Values from experiment

In the laboratory, TiRhSn (F-43m, MgAgAs type) shows a unit cell of a = 6.11 Å.
According to lab measurements, Sr2ZnGe2OS6 (tetragonal) has a unit cell of a = 9.458 Å.
According to lab measurements, NiK2P4O12(H2O)7 has a unit cell of a = 13.82 Å, b = 9.64 Å, c = 7.45 Å.
According to lab measurements, Li0.5Fe1.5VO4 (spinel, slowly cooled) has a unit cell of a = 8.348 Å.
According to lab measurements, Na1.48Ni(Fe(CN)6)0.89 (monoclinic, contains 16 wt% water) has a unit cell of a = 10.28 Å, b = 7.39 Å, c = 7.15 Å.
According to lab measurements, BiBO3 (monoclinic) has a unit cell of a = 6.585 Å, b = 5.027 Å, c = 8.349 Å.
In the laboratory, TiCu4 (Au4Zr type) shows a unit cell of c = 12.93 Å.
According to lab measurements, DyOCl (P4/nmm, PbFCl type) has a unit cell of c = 6.602 Å.
According to lab measurements, Pr3Ni13B2 (P6/mmm, 298 K) has a unit cell of c = 10.929 Å.
In the laboratory, Al10N8O3 (20H) shows a unit cell of c = 53.1 Å.
In the laboratory, CdS (F-43m, film, cubic (zincblende), chemical bath deposited on glass, as deposited) shows a unit cell of a = 5.783 Å.
According to lab measurements, Sr(H2O)6Cl2 (P321) has a unit cell of a = 7.9 Å, c = 4.1 Å.
In the laboratory, Na2SiO3 (orthorhombic) shows a unit cell of a = 10.43 Å, b = 6.02 Å, c = 4.81 Å.
In the laboratory, Ca3Er2Sn3S12 (hexagonal) shows a unit cell of a = 11.448 Å, c = 3.878 Å.
According to lab measurements, CaAg(PO3)3 has a unit cell of a = 7.011 Å, b = 7.799 Å, c = 6.804 Å.
In the laboratory, KF (Fm-3m, NaCl structure, 298 K) shows a unit cell of a = 5.347 Å.